- ZnO: work function (experimental) 4.65 eV
- ZrB2 (extrapolated to 0 K; increases linearly with temperature): work function (experimental) 3.67 eV
- Au (polycrystal, clean surface): work function (experimental) 5.1 eV
- Fe ((111) face): work function (experimental) 4.3 eV
- Mo (Im-3m, bcc): work function (experimental) 4.27 eV
- Sn (I41/amd, β (white tin)): work function (experimental) 4.3 eV
- Re ((0001) face): work function (experimental) 5.59 eV
- Cu2O (photoelectric threshold of semiconductor, surface possibly not fully clean): work function (experimental) 5.17 eV
- Au (Fm-3m, (110) face, fcc): work function (experimental) 5.2 eV
- W ((112) face): work function (experimental) 5.01 eV
- AgBr (on Ag substrate, assuming Fermi level aligned with Ag): work function (experimental) 5.3 eV
- Ag: work function (experimental) 4.7 eV